{"formula": "PuBe13 (Fm-3c, NaZn13 type)", "source": "experimental", "Néel temperature [K]": 11}
{"formula": "CeCu2Ge2 (I4/mmm, ThCr2Si2 type)", "source": "experimental", "Néel temperature [K]": 4}
{"formula": "BiFeO3", "source": "experimental", "Néel temperature [K]": 647}
{"formula": "UO2", "source": "experimental", "Néel temperature [K]": 30.4}
{"formula": "FeOOH (lepidocrocite (γ))", "source": "experimental", "Néel temperature [K]": 73}
{"formula": "NiO", "source": "experimental", "Néel temperature [K]": 550}
{"formula": "FeF3 (rhombohedral)", "source": "experimental", "Néel temperature [K]": 362.4}
{"formula": "MnF2", "source": "experimental", "Néel temperature [K]": 67.46}